Values from experiment

Bi (hex) | experimental | unit cell a = 4.55 Å, c = 11.86 Å
Ba10(PO4)6Cl2 (P63/m, apatite) | experimental | unit cell a = 10.28 Å, c = 7.65 Å
Cu2SiTe3 (298 K) | experimental | unit cell a = 5.93 Å
YFe2O4 (polycrystal, monoclinic, stoichiometric, distorted hexagonal cell, gamma 120.20 deg, 222 K) | experimental | unit cell a = 3.53 Å, b = 3.51 Å, c = 24.77 Å
PbMoO4 (I41/a, tetragonal) | experimental | unit cell a = 5.43 Å
Bi6Te2Mo2O21 (chiluite) | experimental | unit cell a = 8.97 Å, c = 12.21 Å
Pr1.11Fe4B4 (298 K) | experimental | unit cell a = 7.15 Å
Ni21In2P6 (Fm-3m, C6Cr23 type) | experimental | unit cell a = 11.11 Å
NaNbO3 (orthorhombic perovskite, 293 K) | experimental | unit cell a = 5.57 Å, b = 5.5 Å, c = 15.52 Å
KCrV2O7 (powder, monoclinic) | experimental | unit cell a = 7.95 Å
Ir2P (Fm-3m, anti-fluorite, 298 K) | experimental | unit cell a = 5.54 Å
Al12(OH)26(SO4)5(H2O)20 (zaherite, triclinic cell) | experimental | unit cell a = 18.48 Å, b = 19.45 Å, c = 3.77 Å
La3CuSiS7 (P63, La3CuSiS7 type) | experimental | unit cell a = 10.31 Å, c = 5.79 Å
Fe0.980S (P63/mmc, pyrrhotite, defect niccolite type, 301 K) | experimental | unit cell a = 3.45 Å, c = 5.85 Å
Na2SnS3 (α (low-temperature), hexagonal, hexagonal cell, alternative to monoclinic description) | experimental | unit cell a = 6.64 Å, c = 39.75 Å
Co0.1Fe2.9O4 (powder, inverse spinel) | experimental | unit cell a = 8.39 Å